Reported measurements

compound	electron mobility (lab-measured) [m²/(V s)]
GaAs (film, 9.6e+13 carriers per cm³, n-type, Si-doped LPE epitaxial layer, compensation ratio 0.91, 77 K)	4.5
Si (Fd-3m, diamond cubic, maximum, lightly doped limit, 300 K)	0.143
InAs (F-43m, ZnS type, approximate value, 300 K)	3
HgTe0.6Se0.4 (F-43m, polycrystal, 7.8e+17 carriers per cm³, zincblende, Hall, 373 K)	1
GaSb (pure, 300 K)	0.5
InAs (low field, 298 K)	4
InAs (2e+16 carriers per cm³, n-type, undoped LEC-grown, Hall)	2.3
Bi0.95Sb0.05 (5.5e+18 carriers per cm³, 0.05 at% Te doped, single-ellipsoid tensor component mu11, along a, 80 K)	4.3